Laboratory data

## Ca3Al2Si3O12 (grossular garnet, natural mineral)
Lab-measured results
refractive index: 1.735

## Al2O3 (at 589 nm, α (corundum), along c)
Lab-measured results
refractive index: 1.762

## KH2PO4 (at 1152.28 nm, in the basal plane)
Lab-measured results
refractive index: 1.4913

## Fe(SO4)(OH)(H2O)2 (at 589 nm, butlerite, natural, Arizona, least principal value)
Lab-measured results
refractive index: 1.604

## Ca9B26O34(OH)24Cl4(H2O)13 (P21, at 589 nm, ruitenbergite, greatest principal value)
Lab-measured results
refractive index: 1.565

## KAlSi3O8 (P-1, at 589 nm, microcline, middle principal value)
Lab-measured results
refractive index: 1.526

## Fe2O3 (R-3c, at 759 nm, hematite, in the basal plane)
Lab-measured results
refractive index: 2.904

## Rb2Cu(SO4)2(H2O)6 (P21/c, at 589 nm, least principal value)
Lab-measured results
refractive index: 1.4886

## NaCaB5O6(OH)6(H2O)5 (at 589 nm, ulexite, least principal value)
Lab-measured results
refractive index: 1.49

## SiO2 (amorphous, glass)
Lab-measured results
refractive index: 1.46

## Ca2ZnSi2O7 (at 589 nm, hardystonite, along c)
Lab-measured results
refractive index: 1.66

## InAs (at 227.9 nm)
Lab-measured results
refractive index: 1.297